Values from experiment

HoCrO3 (Pnma, for Cr, 4.2 K) was studied experimentally, and its ordered moment equals 2.94 μB.
As measured, NdP (Fm-3m, cubic, for Nd, 4.2 K) is found to have an ordered moment of 1.8 μB.
Cr (Im-3m, bcc, antiferromagnetic, for Cr) was studied experimentally, and its ordered moment equals 0.6 μB.
As measured, V2O3 (low-temperature insulating, approximate, antiferromagnetic phase, for V) is found to have an ordered moment of 1.2 μB.
As measured, ZnNMn3 (tetragonal, Mn III site, below 140 K, for Mn) is found to have an ordered moment of 0.6 μB.
U3Bi4 (I-43d, Th3P4 type, U1-4 sites, net moment along [001], for U) was studied experimentally, and its ordered moment equals 1.96 μB.
As measured, SrHo2O4 (CaFe2O4 type, Ho2 site, k = (0,0,1/2), quasi-long-range order, for Ho, along b) is found to have an ordered moment of 7.74 μB.
As measured, Co2SiO4 (Pnma, Co1 (4a) site, for Co, 4.2 K) is found to have an ordered moment of 3.9 μB.
Fe3Al (Fe_A site, simple-cubic sublattice, for Fe) was studied experimentally, and its ordered moment equals 1.46 μB.
PrRu2Si2 (for Pr, 0 K) was studied experimentally, and its ordered moment equals 2.76 μB.
As measured, MnPd3 (I4/mmm, tetragonal, for Mn, 77 K) is found to have an ordered moment of 4.1 μB.
Mn (I-43m, α-Mn, first of four inequivalent moments, for Mn) was studied experimentally, and its ordered moment equals 1.9 μB.
Mn (α, site IV, for Mn) was studied experimentally, and its ordered moment equals 0.2 μB.
As measured, BaTbO3 (Pnma, perovskite, G-type order, for Tb) is found to have an ordered moment of 6.6 μB.
TbMn2Ge2 (for Mn) was studied experimentally, and its ordered moment equals 2.3 μB.
As measured, Tb3Co11B4 (P6/mmm, 1a site, for Tb, 15 K) is found to have an ordered moment of 8.5 μB.
DyBa2Cu3O6 (powder, for Dy) was studied experimentally, and its ordered moment equals 5.4 μB.
As measured, La2CuO4 (approximate, for Cu) is found to have an ordered moment of 0.5 μB.
As measured, SrFeO3 (approximate value, for O) is found to have an ordered moment of 0.3 μB.
As measured, Ho (spiral component only, low-temperature conical phase, for Ho, in the basal plane) is found to have an ordered moment of 9.5 μB.
CeRu2Al10 (for Ce) was studied experimentally, and its ordered moment equals 0.4 μB.
URu2Si2 (small moment in hidden-order state, for U) was studied experimentally, and its ordered moment equals 0.03 μB.
TbRhGe (Pnma, TiNiSi type, for Tb) was studied experimentally, and its ordered moment equals 9.26 μB.
As measured, NdCrO3 (Pnma, for Cr, 4.2 K) is found to have an ordered moment of 2.55 μB.